| formula | electronic permittivity, measured |
|---|---|
| InAs (F-43m, zincblende, 300 K) | 12.3 |
| InN | 6.7 |
| MgSe (Fm-3m, rock salt) | 5.9 |
| SrF2 | 2.07 |
| TlBr (table mostly at 300 K) | 5.4 |
| NbO2 (low-temperature phase (distorted rutile), in the basal plane, 298 K) | 7.2 |
| InAs | 11.7 |
| CsBr (Pm-3m, CsCl type) | 2.83 |
| KAlSi2O6 (leucite, at optical frequencies, along c) | 2.27 |
| SnTe (Fm-3m, 8e+20 carriers per cm³, NaCl type, p-type, Drude fit, 300 K) | 38.8 |
| GaP0.25As0.75 (87 K) | 10.087 |
| LiCl (Fm-3m, rocksalt, long-wavelength electronic) | 2.7 |
| PbSe (optical frequency) | 25 |
| SiC (15R, along c, 300 K) | 6.742 |
| NdGaO3 (substrate crystal, 298 K) | 4.08 |
| CdSe (P63mc, wurtzite, in the basal plane) | 6.05 |